Values from experiment

NaAlSiO4 (P63, nepheline) was studied experimentally, and its density equals 2.62 g/cm³. As measured, Ba3SiS5 (Pnma) is found to have a density of 4.04 g/cm³. As measured, NH4SO3F (Pnma) is found to have a density of 1.92 g/cm³. CePdIn (P-62m, Fe2P type) was studied experimentally, and its density equals 8.605 g/cm³. As measured, CaSiO3 (α, pseudowollastonite) is found to have a density of 2.9 g/cm³. As measured, Yb2S3 (rhombohedral, theoretical density) is found to have a density of 6.04 g/cm³. NH4CuCl3 was studied experimentally, and its density equals 2.42 g/cm³. TiO2 (P42/mnm, rutile, specific gravity) was studied experimentally, and its density equals 4.242 g/cm³. As measured, MgO (ceramic, 0 to 5% porosity) is found to have a density of 3.58 g/cm³. As measured, Yb (298 K) is found to have a density of 6.9 g/cm³. As measured, NH4F (hexagonal) is found to have a density of 1.015 g/cm³. As measured, CoSeO4(H2O)7 is found to have a density of 2.14 g/cm³. Cu (ETP copper) was studied experimentally, and its density equals 8.96 g/cm³. CaSiO3 (wollastonite, triclinic, approximate, natural mineral) was studied experimentally, and its density equals 2.91 g/cm³. PbS (Fm-3m, galena, specific gravity, rounded) was studied experimentally, and its density equals 7.5 g/cm³. As measured, FeS2 (Pnnm, marcasite, X-ray density) is found to have a density of 4.906 g/cm³. As measured, B4C (hexagonal, X-ray density) is found to have a density of 2.52 g/cm³. As measured, Ni3(AsO4)2(H2O)8 (annabergite) is found to have a density of 3.3 g/cm³. As measured, Zn3As2 (tetragonal) is found to have a density of 5.528 g/cm³. As measured, Cr2O3 (theoretical (fully dense)) is found to have a density of 5.21 g/cm³. UAl2 (face-centered cubic) was studied experimentally, and its density equals 8.14 g/cm³. CuInSe2 (chalcopyrite) was studied experimentally, and its density equals 5.65 g/cm³. Dy2O3 (bcc) was studied experimentally, and its density equals 8.15 g/cm³. (NH4)2SO4 was studied experimentally, and its density equals 1.766 g/cm³. ZrSi was studied experimentally, and its density equals 5.65 g/cm³. Co(IO3)2 was studied experimentally, and its density equals 5.138 g/cm³. K2Ni(SO4)2 was studied experimentally, and its density equals 3.086 g/cm³. As measured, WB4 (P63/mmc) is found to have a density of 10.158 g/cm³. Se (293.6 K) was studied experimentally, and its density equals 4.7924 g/cm³. LaS (293 K) was studied experimentally, and its density equals 5.75 g/cm³. As measured, BeSe (F-43m, sphalerite) is found to have a density of 4.315 g/cm³. Te was studied experimentally, and its density equals 6.23 g/cm³.